Experimental results

## Mg57Cu34Nd9 (amorphous)
Experimental results
shear modulus: 20.5 GPa

## MgCO3 (R-3c, calcite type, Hill average from measured single-crystal stiffnesses, 298 K)
Experimental results
shear modulus: 67.93 GPa

## Fe3Al2(SiO4)3 (almandine)
Experimental results
shear modulus: 99 GPa

## U (Cmcm, polycrystal, α)
Experimental results
shear modulus: 86.1 GPa